According to lab measurements, HfPt (crystal structure not reported) has a formation enthalpy of -227 kJ/mol. In the laboratory, NiH0.5 (298 K) shows a formation enthalpy of -2 kJ/mol. In the laboratory, GaCl3 shows a formation enthalpy of -565 kJ/mol. In the laboratory, CaSiO3 (β, 298 K) shows a formation enthalpy of -1640 kJ/mol.